Measured properties

TiC (Fm-3m, ceramic, rock salt, 373 K) | measured | thermal conductivity 25.1 W/(m K)
Ag (373 K) | measured | thermal conductivity 422 W/(m K)
MnO (manganosite, 298 K) | measured | thermal conductivity 11.8 W/(m K)
AlN (ceramic, commercial substrate, likely contains sintering aids, 298 K) | measured | thermal conductivity 150 W/(m K)
Pt (Fm-3m, fcc, 298 K) | measured | thermal conductivity 66.9 W/(m K)
Zn (P63/mmc, hcp, 293 K) | measured | thermal conductivity 111 W/(m K)
Pu (γ, 498 K) | measured | thermal conductivity 8.97 W/(m K)
Ta (293 to 373 K) | measured | thermal conductivity 54.4 W/(m K)